Laboratory data

## Y2Fe17 (P63/mmc, Th2Ni17 type, 4f site, for Fe, 85 K)
Lab-measured results
hyperfine field: 33.7 T

## FeOOH (δ (feroxyhyte), single sextet, unresolved spectrum, for Fe, 77 K)
Lab-measured results
hyperfine field: 53.3 T

## Co50Fe35Ni15 (powder, bcc, mean of field distribution, as mechanically alloyed, for Fe)
Lab-measured results
hyperfine field: 33.02 T

## TlBa2YCu2O7 (powder, Cu site, antiferromagnetically ordered state, for Cu, 4.2 K)
Lab-measured results
hyperfine field: 8.62 T

## FeF3(H2O)0.33 (Cmcm, hexagonal tungsten bronze, saturation value, for Fe)
Lab-measured results
hyperfine field: 56.5 T

## Mg0.9Zn0.1Fe2O4 (spinel, A-site, approximate, for Fe, 77 K)
Lab-measured results
hyperfine field: 50 T

## Fe1.80Sn0.20O3 (powder, corundum-related alpha-Fe2O3 type, sextet characteristic of undoped alpha-Fe2O3, ca. 60% of spectrum, for Fe, 298 K)
Lab-measured results
hyperfine field: 51.1 T

## FePO4 (P3121, α, for Fe, 4.2 K)
Lab-measured results
hyperfine field: 51.36 T